Reported measurements

According to lab measurements, Nb (Im-3m, bcc, 298 K) has a thermal conductivity of 0.52 W/(cm K). According to lab measurements, BeO has a thermal conductivity of 2.2 W/(cm K). According to lab measurements, Ge (high-purity, 1000 K) has a thermal conductivity of 0.17 W/(cm K). According to lab measurements, LaF3 (297.2 K) has a thermal conductivity of 0.051 W/(cm K). According to lab measurements, Er (polycrystal, provisional value, 273.2 K) has a thermal conductivity of 0.15 W/(cm K). In the laboratory, InSb (F-43m, zincblende, 77 K) shows a thermal conductivity of 1 W/(cm K). In the laboratory, BN (hexagonal) shows a thermal conductivity of 0.2 W/(cm K). In the laboratory, Zn (at least 99.9% pure, 10 K) shows a thermal conductivity of 43 W/(cm K). According to lab measurements, C (Fd-3m, diamond, 300 K) has a thermal conductivity of 20 W/(cm K). In the laboratory, Cu (300 K) shows a thermal conductivity of 4 W/(cm K). According to lab measurements, Ho (provisional value, along c, 273.2 K) has a thermal conductivity of 0.21 W/(cm K). In the laboratory, Fe (300 K) shows a thermal conductivity of 0.8 W/(cm K).